[measured] BeKPO4 (high-temperature form, NH4LiSO4-type framework): unit cell = a = 8.506 Å, b = 4.937 Å, c = 8.344 Å
[measured] Hf (P63/mmc, hcp, 298 K): unit cell = a = 3.206 Å, c = 5.087 Å
[measured] K2Te (cubic): unit cell = a = 8.168 Å
[measured] Ni50.7Mn27.8Ga21.6 (10M martensite, pseudo-tetragonal axes): unit cell = a = 5.91 Å, c = 5.53 Å
[measured] BiFe0.98Mn0.02O3 (R3c, film, sol-gel film on Pt, mixed with Pnma phase): unit cell = a = 5.579 Å
[measured] Cu5Si (gamma (beta-Mn type)): unit cell = a = 6.21 Å
[measured] LiFe0.925Al0.05PO4 (powder, olivine, nominal composition): unit cell = a = 10.331 Å, b = 6.011 Å, c = 4.705 Å
[measured] Ba2CdS3 (orthorhombic): unit cell = a = 8.915 Å, b = 4.336 Å, c = 17.244 Å